Experimental results

## B4C (ceramic, rhombohedral, hot pressed)
Measured results
thermal conductivity: 27.2 W/(m K)

## W (polycrystal, forged or extruded, 298 K)
Measured results
thermal conductivity: 166 W/(m K)

## Gd2Zr2O7 (1073 K)
Measured results
thermal conductivity: 1.5 W/(m K)

## Sr (fcc)
Measured results
thermal conductivity: 37.7 W/(m K)

## Ni0.889Cr0.111 (composition read as wt%, 293 K)
Measured results
thermal conductivity: 18 W/(m K)

## Bi2Te3 (film, out-of-plane, cross-type nanosheet film, no preferred orientation, 298 K)
Measured results
thermal conductivity: 1.271 W/(m K)

## Ni
Measured results
thermal conductivity: 91.9 W/(m K)

## Cu (annealed, 310 K)
Measured results
thermal conductivity: 382 W/(m K)

## Sc (298 K)
Measured results
thermal conductivity: 15.9 W/(m K)

## Cu (199.45 K)
Measured results
thermal conductivity: 441 W/(m K)

## Al2O3 (ceramic, 99.5% purity ceramic)
Measured results
thermal conductivity: 37 W/(m K)

## Rb (Im-3m, bcc, 293 K)
Measured results
thermal conductivity: 60 W/(m K)

## ZrO2 (1523 K)
Measured results
thermal conductivity: 2.1 W/(m K)

## Ge
Measured results
thermal conductivity: 58.61 W/(m K)

## Fe (473 K)
Measured results
thermal conductivity: 62.8 W/(m K)

## SiO2 (amorphous, vitreous silica, approximate value, 273 K)
Measured results
thermal conductivity: 1.3 W/(m K)

## Ni (solid)
Measured results
thermal conductivity: 88.5 W/(m K)

## Cu (polycrystal, annealed, average between 20 and 300 K, 20 to 300 K)
Measured results
thermal conductivity: 474 W/(m K)

## Ni3Al (800 K)
Measured results
thermal conductivity: 37.27 W/(m K)

## BAs (F-43m, zincblende, grown by chemical vapor transport)
Measured results
thermal conductivity: 1000 W/(m K)

## Cu (polycrystal, oxygen-free high-conductivity copper)
Measured results
thermal conductivity: 391 W/(m K)

## UN (average over temperature range, 473 to 1273 K)
Measured results
thermal conductivity: 21 W/(m K)

## Pt (pure, 83.15 K)
Measured results
thermal conductivity: 77.921 W/(m K)

## Al2O3 (R-3c, sapphire, Ti-doped laser crystal)
Measured results
thermal conductivity: 28 W/(m K)